Measured properties

- Tb3Zn11 (powder, Al11La3 type): unit cell (lab-measured) a = 4.41 Å, b = 12.99 Å, c = 8.82 Å
- DyCrAl8 (hexagonal): unit cell (lab-measured) a = 10.75 Å, c = 17.6 Å